Laboratory data

Q: What unit cell has been measured for AlB12 (modification II, tetragonal)?
A: c = 14.3 Å.

Task: give the experimental result for BiPO4 (P3121, ximengite).
Answer: unit cell a = 6.986 Å, c = 6.475 Å

Task: give the experimental result for Pr (α, close-packed hexagonal).
Answer: unit cell a = 3.672 Å, c = 11.835 Å

Q: What unit cell has been measured for Cs2Mo6S6 (P63/m)?
A: c = 4.46 Å.

Q: What unit cell has been measured for Rb1.8P8W24O88 (sub-cell; true cell A2/m has doubled b and c)?
A: a = 13.991 Å, b = 3.765 Å, c = 8.561 Å.

Q: What unit cell has been measured for Nb0.77Al0.23 (Pm-3n, A15, arc-melted)?
A: a = 5.187 Å.

Task: give the experimental result for EuDy2S4 (CaFe2O4 type).
Answer: unit cell a = 11.89 Å, b = 14.269 Å

Q: What unit cell has been measured for La3Ni2B2N3 (tetragonal)?
A: a = 3.729 Å.